Reported measurements

According to lab measurements, MoSi2 (microhardness, load-dependent, approximate guide value) has a Vickers hardness of 1290 kgf/mm².

In the laboratory, Cr (annealed) shows a Vickers hardness of 90 kgf/mm².

According to lab measurements, U4Sn5 (average microhardness) has a Vickers hardness of 290 kgf/mm².

In the laboratory, Mo0.25V0.25Ti1.5Zr0.5 (bcc) shows a Vickers hardness of 408.6 kgf/mm².

In the laboratory, Au (electroformed, conventional sulfite bath) shows a Vickers hardness of 143 kgf/mm².

In the laboratory, Mn (I4/mmm, γ) shows a Vickers hardness of 255 kgf/mm².

In the laboratory, Ni (film, as electrodeposited, Watts bath pH 3.0) shows a Vickers hardness of 140 kgf/mm².

In the laboratory, Fe (average, 100 g load, native iron mineral, may contain Ni) shows a Vickers hardness of 158 kgf/mm².

According to lab measurements, TiN (film, cathodic arc ion plated coating, 5-7 um thick) has a Vickers hardness of 2500 kgf/mm².

According to lab measurements, Cu0.929Sn0.071 (film, electrodeposited, 12.5 wt% Sn, 50 or 100 g load) has a Vickers hardness of 300 kgf/mm².

In the laboratory, Al2O3 (298 K) shows a Vickers hardness of 1950 kgf/mm².

According to lab measurements, HfO2 has a Vickers hardness of 780 kgf/mm².

In the laboratory, MgO (ceramic) shows a Vickers hardness of 1220 kgf/mm².

In the laboratory, Pb5Sb4S11 (boulangerite, mean of range 116-217, natural mineral) shows a Vickers hardness of 148 kgf/mm².

In the laboratory, CrN shows a Vickers hardness of 1080 kgf/mm².

According to lab measurements, Ba8Pd3.9Si42.1 (Pm-3n, clathrate-I) has a Vickers hardness of 716 kgf/mm².